Reported measurements

| formula | melting point [°C], measured |
|---|---|
| CdF2 | 1080 |
| Rb2ZnF4 | 640 |
| Fe2O3 (hexagonal) | 1560 |
| Ba0.4Sr0.6Nb2O6 (approximate) | 1480 |
| Ca(IO3)2(H2O)6 (orthorhombic) | 42 |
| PuAl4 (incongruent) | 926 |
| Pb(Mg0.2333Nb0.4667Ti0.3)O3 (perovskite, approximate) | 1300 |
| Na2Ca2Si3O9 (trigonal, congruent) | 1280 |
| UB2 (congruent) | 2380 |
| KF | 856 |
| CaCl2(H2O)6 | 30 |
| Cu4SnS4 (congruent, approximate) | 833 |
| MgBr2(H2O)6 (congruent melting of hydrate) | 172 |
| Li3Na3Al2F12 (cryolithionite) | 710 |
| Re (hcp) | 3180 |
| MgSiO3 | 1560 |